Values from experiment

ZnS (hexagonal) | measured | elastic constant C11 124 GPa
CdSe (hexagonal, point group 6mm) | measured | elastic constant C11 74 GPa
Ar (fcc, 10 K) | measured | elastic constant C11 4.2 GPa
CsBr (80 K) | measured | elastic constant C11 33 GPa
LiF (Fm-3m, NaCl structure, 973 K) | measured | elastic constant C11 44 GPa
SiO2 (quartz) | measured | elastic constant C11 87 GPa
BaF2 (300 K) | measured | elastic constant C11 91 GPa
MgO (periclase, 298 K) | measured | elastic constant C11 286 GPa
ZnO (hexagonal, 293 K) | measured | elastic constant C11 207 GPa
NH4LiSO4 (305.15 K) | measured | elastic constant C11 42 GPa
Mg3Al2Si3O12 (Ia-3d, pyrope, adiabatic, 298 K) | measured | elastic constant C11 296 GPa
Zn (P63/mmc, hcp, 298 K) | measured | elastic constant C11 163 GPa